Experimental results

(ZrO2)0.92(Y2O3)0.08 (for O) by measurement -> activation energy of ionic conduction 96 kJ/mol
CaAl2Si2O8 (powder, cold-pressed powder, 10 kHz, hydrothermal synthesis, ionic mechanism favoured but not proven, 773 to 1173 K) by measurement -> activation energy of ionic conduction 84 kJ/mol
AgAl11O17 (beta alumina, from sigma*T Arrhenius fit, for Ag, 298 to 1073 K) by measurement -> activation energy of ionic conduction 16.5 kJ/mol
LiCl (intrinsic, for Li, 673 to 823 K) by measurement -> activation energy of ionic conduction 137 kJ/mol
Li9P3S9O3 (LGPS type, for Li) by measurement -> activation energy of ionic conduction 30 kJ/mol
(CeO2)0.9(Sm2O3)0.1 (fluorite, 10 mol% Sm2O3 doped, for O) by measurement -> activation energy of ionic conduction 68 kJ/mol
Ca0.15Zr0.85O1.85 (Fm-3m, ceramic, cubic fluorite, approximate value, calcia-stabilized zirconia, for O) by measurement -> activation energy of ionic conduction 130 kJ/mol
Ce0.9Sr0.1O1.9 (Fm-3m, fluorite, for O) by measurement -> activation energy of ionic conduction 77 kJ/mol
Li0.15La0.95ScO3 (Pnma, ceramic, orthorhombic perovskite, total conductivity (bulk plus grain boundary), nominal composition, for Li) by measurement -> activation energy of ionic conduction 143 kJ/mol
Li3BO3 (amorphous, mechanically milled glass, pressed pellet, total conductivity including grain boundaries, for Li) by measurement -> activation energy of ionic conduction 52 kJ/mol
Li1.4Al0.4Ti1.6(PO4)3 (ceramic, NASICON type, bulk (grain) component, for Li) by measurement -> activation energy of ionic conduction 28 kJ/mol
Li1.16(OH1.84)Cl (on heating, for Li) by measurement -> activation energy of ionic conduction 59.4 kJ/mol
Na4.15Sm0.5P0.35Si2.65O9 (ceramic, Na5YSi4O12 type (N5), grain contribution, glass-ceramic crystallized at 900 C, nominal composition, for Na, 298 to 623 K) by measurement -> activation energy of ionic conduction 15.8 kJ/mol